Laboratory data

compound	transition pressure (lab-measured) [kbar]
ZnO (P63mc, wurtzite, to NaCl type, 293 K)	110